Laboratory data

ZrTe3 (ZrSe3 type) by measurement -> monoclinic angle β 97.82 °
MnGaF5 (α, monoclinic) by measurement -> monoclinic angle β 115.7 °
Gd2Cl3N0.8 (β, N-deficient, N content approximate) by measurement -> monoclinic angle β 117.79 °
Te4(MoOCl4)2 by measurement -> monoclinic angle β 90.08 °
NaAlSi2O6 (jadeite) by measurement -> monoclinic angle β 107.58 °
Mo2S3 (monoclinic) by measurement -> monoclinic angle β 102.43 °
Al5FeSi (monoclinic) by measurement -> monoclinic angle β 91 °
LiV3O8 (layered monoclinic) by measurement -> monoclinic angle β 107.83 °